compound	density (experimental) [g/cm³]
Pb6Al(BO3)2OF7 (Cmce, X-ray density)	7.488
Zn8(BeSiO4)6S2 (genthelvite)	3.66